SrFe12O19 (M-type hexaferrite, K1, uniaxial, approximate, along c, 300 K) by measurement -> magnetic anisotropy constant 0.35 MJ/m³